Experimental results

formula	Knoop hardness (measured) [kgf/mm²]
ZnS (polycrystal, cubic, CVD, hot isostatically pressed, multispectral grade)	160
ZnS (standard grade)	250
ZnS (F-43m, zincblende, CVD FLIR grade)	250
NaCl	16
Cd (load 500 g and over)	35
TiC ((001) face, along [100], 889 K)	980
CaF2 (500 g load, 298 K)	158.3
SiC (100 g load)	2480
Cu (film, electroplated copper test block, 100 gf load)	129
BP	3600
Ge	800
Fe (Im-3m, (111) face, bcc, along [1-10])	198